## ThO2 (ceramic, 373 K)
Experimental results
thermal conductivity: 9.42 W/(m K)

## Mg (298 K)
Experimental results
thermal conductivity: 160 W/(m K)

## Al2O3 (R-3c, alpha, 1366 K)
Experimental results
thermal conductivity: 6.5 W/(m K)

## SiC (single crystal or low-porosity sintered, 673 K)
Experimental results
thermal conductivity: 156 W/(m K)

## Pt (recommended values, high purity, RRR about 1000, 150 K)
Experimental results
thermal conductivity: 74 W/(m K)

## Zr (700 K)
Experimental results
thermal conductivity: 18.3 W/(m K)

## SiC (ceramic, α, pressureless sintered, 0.4 wt% B and 0.5 wt% C additives, about 2% porosity, 1773 K)
Experimental results
thermal conductivity: 26.3 W/(m K)

## TiO2 (polycrystal, sample density 4.157 g/cm3, 800 K)
Experimental results
thermal conductivity: 3.94 W/(m K)

## CrSi2
Experimental results
thermal conductivity: 6.28 W/(m K)

## SiO2 (quartz, in the basal plane, 366.5 K)
Experimental results
thermal conductivity: 4.2 W/(m K)

## U (polycrystal, 973.2 K)
Experimental results
thermal conductivity: 43 W/(m K)

## NbC
Experimental results
thermal conductivity: 30 W/(m K)